Values from experiment

formula, source, density [g/cm³]
Mo2C (orthorhombic), experimental, 9.06
NaIO3 (293 K), experimental, 4.227
"GeSTe (β, phase obtained by shock compression)", experimental, 4.7
FeSO4(H2O)7 (monoclinic), experimental, 1.88
"CaAl2Si2O8 (anorthite, given as specific gravity)", experimental, 2.76
"NaZr2(PO4)3 (R-3c, ceramic, X-ray density)", experimental, 3.2
KH2PO4, experimental, 2.332
K2U4O11Cl4(H2O)7 (P-1), experimental, 4.1
MnI2, experimental, 5
"LaN (Fm-3m, NaCl type)", experimental, 6.73
"SiO2 (C2/c, coesite)", experimental, 2.921
"Ca10(PO4)6(OH)2 (hydroxyapatite, theoretical (fully dense) reference density)", experimental, 3.16